As measured, Ge (Fd-3m, at 600 nm, diamond) is found to have a refractive index of 5.6.
NaCl (Fm-3m, at 486.1 nm, rock salt, 291 K) was studied experimentally, and its refractive index equals 1.5534.
As measured, CaMg0.247Fe0.706Mn0.046(CO3)2 (at 589 nm, ankerite, in the basal plane) is found to have a refractive index of 1.741.
CaMg0.6Al0.8Si1.6O6 (at 589 nm, diopside solid solution, least principal value) was studied experimentally, and its refractive index equals 1.684.
As measured, AlSb is found to have a refractive index of 3.
As measured, SiO2 (at 589 nm, low tridymite (orthorhombic), least principal value) is found to have a refractive index of 1.469.
SiO2 (amorphous, 298 K) was studied experimentally, and its refractive index equals 1.459.
As measured, Be5Si2O7(OH)4 (at 589 nm, sphaerobertrandite, greatest principal value) is found to have a refractive index of 1.61.
PbCl2 (at 589 nm, cotunnite, least principal value) was studied experimentally, and its refractive index equals 2.199.
As measured, Mg0.6Fe0.4SiO3 (at 589 nm, orthopyroxene, greatest principal value) is found to have a refractive index of 1.731.
As measured, Sr2AlCO3F5 (at 589 nm, stenonite, least principal value) is found to have a refractive index of 1.452.
Ca2Al2SiO7 (P-421m, at 589 nm, gehlenite, synthetic, along c) was studied experimentally, and its refractive index equals 1.658.
As measured, K2Na2Al4Si4O16(H2O)5 (C2, at 589 nm, amicite, least principal value) is found to have a refractive index of 1.485.
As measured, KAlSi3O8 (C2/m, at 589 nm, orthoclase, middle principal value) is found to have a refractive index of 1.521.
As measured, ZnS (polycrystal, at 5000 nm, Irtran-2, hot-pressed) is found to have a refractive index of 2.245.
As measured, SiC (F-43m, at 500 nm, β, cubic, 298 K) is found to have a refractive index of 2.664.
As measured, Cu2(OH)3Cl (at 589 nm, clinoatacamite, least principal value) is found to have a refractive index of 1.842.
As measured, Al2SiO5 (at 589 nm, sillimanite, middle principal value) is found to have a refractive index of 1.658.
As measured, ZrSiO4 (at 589 nm, zircon, greatest principal value) is found to have a refractive index of 1.97.
As measured, (NH4)4CdCl6 (at 589 nm, in the basal plane, 298 K) is found to have a refractive index of 1.6038.
Mg(AsO3OH)(H2O)4 (Pbca, at 589 nm, brassite, least principal value) was studied experimentally, and its refractive index equals 1.531.
As measured, Na2Ca2Al6Si9O30(H2O)8 (at 589 nm, mesolite, greatest principal value) is found to have a refractive index of 1.51.
As measured, Mg1.25Mn0.75ZnSiO4(OH)2 (Cmce, at 589 nm, gerstmannite, least principal value) is found to have a refractive index of 1.665.
As measured, Al2O3 (at 589.3 nm, sapphire, in the basal plane, 293 K) is found to have a refractive index of 1.7686.
Pt (film, at 670 nm, fired-on layer) was studied experimentally, and its refractive index equals 2.02.
As measured, BaTiO3 (at 589 nm, least principal value) is found to have a refractive index of 2.3833.
C (Fd-3m, at 600 nm, diamond) was studied experimentally, and its refractive index equals 2.4159.
P2O5 (amorphous, glass from M form heated 10 min at 480 C) was studied experimentally, and its refractive index equals 1.5.
Ca3Mg(SiO4)2 (at 589 nm, merwinite, single value listed) was studied experimentally, and its refractive index equals 1.71.
SiO2 (amorphous, at 589 nm, vitreous silica) was studied experimentally, and its refractive index equals 1.459.
As measured, Pb2Zn2Fe5(AsO4)5O4 (P-1, at 589 nm, jamesite, greatest principal value) is found to have a refractive index of 2.02.
TlAlSi2O6 (at 589 nm, isometric) was studied experimentally, and its refractive index equals 1.637.